Experimental results

Measurements on Cu1.5Mn1.5O4 (spinel) yield a saturation moment per atom of 0.479 μB.
By experiment, one obtains for Fe3O4 (magnetite, saturation moment per formula unit) a saturation moment per atom of 0.583 μB.
By experiment, one obtains for YCo3 (amorphous, film, nominal composition, sputtered, 4.2 K) a saturation moment per atom of 0.9 μB.
By experiment, one obtains for Fe3P a saturation moment per atom of 1.35 μB.
Measurements on U2Ga3 (orthorhombic, at 30 kOe, 4.2 K) yield a saturation moment per atom of 0.44 μB.
Measurements on CeRh3B2 (P6/mmm, CeCo3B2 type, 4.2 K) yield a saturation moment per atom of 0.067 μB.
By experiment, one obtains for Fe2.33N (ε) a saturation moment per atom of 0.616 μB.
Measurements on Co2CrAl (ground state) yield a saturation moment per atom of 0.388 μB.